Reported measurements

According to lab measurements, Co(OH)2 (hexagonal, 298 K) has a formation enthalpy of -548.9 kJ/mol.

According to lab measurements, MnO2 (amorphous, precipitate, 298 K) has a formation enthalpy of -502.5 kJ/mol.

According to lab measurements, CdSe2O5 (298.15 K) has a formation enthalpy of -828 kJ/mol.

According to lab measurements, PdBr2 (298 K) has a formation enthalpy of -104.2 kJ/mol.